Laboratory data

- Th (cubic): superconducting temperature (experimental) 1.39 K
- SrTiO3 (perovskite, oxygen-deficient, SrTiO3-delta): superconducting temperature (experimental) 0.55 K
- Tl2Ba2CaCu2O8: superconducting temperature (experimental) 120 K
- TeY (Fm-3m, B1): superconducting temperature (experimental) 1.02 K
- Sn (average isotopic mass 118.1): superconducting temperature (experimental) 3.744 K
- Ge10Ir4Y5 (Sc5Co4Si10 type): superconducting temperature (experimental) 2.62 K
- HgBa2Ca2Cu3O8 (Hg-1223, maximum observed in class): superconducting temperature (experimental) 133 K
- LiC2 (synthesized under high pressure): superconducting temperature (experimental) 1.9 K
- PbTl0.04: superconducting temperature (experimental) 7.06 K
- Sn (approximate value): superconducting temperature (experimental) 3.8 K
- Bi2Sr2CaCu2O8 (oxygen content 8+y): superconducting temperature (experimental) 85 K
- Zr25Nb60Si15 (amorphous): superconducting temperature (experimental) 3.78 K
- Re2Zr (P63/mmc, C14): superconducting temperature (experimental) 5.9 K
- LaMo6Se8 (Chevrel phase, rhombohedral): superconducting temperature (experimental) 11.4 K
- LaPt2B2C (I4/mmm, LuNi2B2C type): superconducting temperature (experimental) 10 K
- Hg2Mg (I4/mmm, MoSi2 type): superconducting temperature (experimental) 4 K
- Ho1.2Mo6S8 (R-3, Chevrel): superconducting temperature (experimental) 2 K
- YBa2Cu3O7 (film, onset, sputtered film on annealed MgO): superconducting temperature (experimental) 83.7 K
- Th2C3 (A2C3 structure, cubic): superconducting temperature (experimental) 4.1 K
- LaC2 (approximate): superconducting temperature (experimental) 1.6 K
- Be22Mo (Fd-3m, Be22Re type): superconducting temperature (experimental) 2.51 K
- RuSr2GdCu2O8: superconducting temperature (experimental) 16 K
- CaLaBaCu3O7 (P4mm, tetragonal Y:123 type): superconducting temperature (experimental) 80 K
- Al (Fm-3m, fcc): superconducting temperature (experimental) 1.176 K